{"formula": "CsNd(SO4)2(H2O)4 (P21/c, at 665 nm, middle principal value)", "source": "experimental", "refractive index": 1.54}
{"formula": "CuInS2 (I-42d, chalcopyrite)", "source": "experimental", "refractive index": 2.6}
{"formula": "Ta2O5 (at 514.5 nm)", "source": "experimental", "refractive index": 2.24}
{"formula": "AgGaS2 (at 1600 nm, in the basal plane)", "source": "experimental", "refractive index": 2.4252}
{"formula": "K3NaFeCl6 (R-3c, at 589 nm, rinneite, along c)", "source": "experimental", "refractive index": 1.59}
{"formula": "InP (at 2000 nm, 300 K)", "source": "experimental", "refractive index": 3.134}
{"formula": "K4P2O7 (at 589 nm, along c)", "source": "experimental", "refractive index": 1.502}
{"formula": "KGa(SO4)2(H2O)12 (at 589 nm, alum, relative to air, 292 to 298 K)", "source": "experimental", "refractive index": 1.4653}
{"formula": "CaNi(CN)4(H2O)5 (at 646 nm, orthorhombic, least principal value)", "source": "experimental", "refractive index": 1.529}
{"formula": "Mn (at 435.8 nm)", "source": "experimental", "refractive index": 2.08}
{"formula": "Si (Fd-3m, at 590 nm, diamond, 300 K)", "source": "experimental", "refractive index": 3.97}
{"formula": "(NH4)2SO3(H2O) (at 589 nm, anisotropic crystal)", "source": "experimental", "refractive index": 1.515}
{"formula": "H3PO4 (at 589 nm, middle principal value)", "source": "experimental", "refractive index": 1.504}
{"formula": "KTeF5(H2O) (at 589 nm, least principal value)", "source": "experimental", "refractive index": 1.436}
{"formula": "GaP (at 310 nm)", "source": "experimental", "refractive index": 3.79}
{"formula": "BaMg(CO3)2 (at 589 nm, norsethite, along c)", "source": "experimental", "refractive index": 1.519}
{"formula": "Y3Fe5O12 (at 1153 nm)", "source": "experimental", "refractive index": 2.22}
{"formula": "SrSO4 (Pnma, at 589 nm, celestite, gem specimen, least principal value)", "source": "experimental", "refractive index": 1.625}
{"formula": "LiYF4 (I41/a, approximate, about 2% Nd-doped, in the basal plane)", "source": "experimental", "refractive index": 1.46}
{"formula": "ZnSe (8-12 um infrared band)", "source": "experimental", "refractive index": 2.41}
{"formula": "CaF2 (Fm-3m, at 2019 nm, fluorite)", "source": "experimental", "refractive index": 1.424}
{"formula": "TiO2 (I41/amd, at 671 nm, anatase, along c)", "source": "experimental", "refractive index": 2.4523}
{"formula": "Pb5(PO4)3Cl (at 405 nm, pyromorphite, in the basal plane)", "source": "experimental", "refractive index": 2.144}
{"formula": "GaAs (at 269.5 nm)", "source": "experimental", "refractive index": 3.769}